formula	Young's modulus (measured) [GPa]
Zn (along 70.2 deg from c)	123.86
BeO (ceramic, 99.5% pure)	345